{"formula": "Sn (listed as covalent solid)", "source": "measured", "cohesive energy [eV per atom]": 3.1}
{"formula": "W (heat of sublimation at 298 K, 298 K)", "source": "measured", "cohesive energy [eV per atom]": 8.7}
{"formula": "Zn (heat of sublimation at 0 K, 0 K)", "source": "measured", "cohesive energy [eV per atom]": 1.4}
{"formula": "Rh (0 K)", "source": "measured", "cohesive energy [eV per atom]": 5.5}
{"formula": "SrH2", "source": "measured", "cohesive energy [eV per atom]": 2.7}
{"formula": "CaF2 (Fm-3m, fluorite)", "source": "measured", "cohesive energy [eV per atom]": 5.3}
{"formula": "Ag (heat of sublimation at 25 C, 298 K)", "source": "measured", "cohesive energy [eV per atom]": 3}
{"formula": "Hg (solid, at the melting point, 234.3 K)", "source": "measured", "cohesive energy [eV per atom]": 0.69}